When Yb2CrSbO7 is measured, the Curie temperature is 10 K.
When SrRuO3 (polycrystal, approximate) is measured, the Curie temperature is 160 K.
Researchers measured Gd0.80Lu0.20 and found that its Curie temperature is 259 K.
When Ni2Mn1.36In0.64 (polycrystal, austenite, austenite phase, transforms to martensite on cooling) is measured, the Curie temperature is 324 K.
Researchers measured Ni43Mn38Ga19 (Fm-3m, L2_1, austenite) and found that its Curie temperature is 367 K.
Researchers measured La0.7Sr0.3Mn0.4Co0.6O3 (polycrystal) and found that its Curie temperature is 180 K.
Researchers measured Ni and found that its Curie temperature is 630 K.
Researchers measured Mn0.5Cr0.5O2 and found that its Curie temperature is 250 K.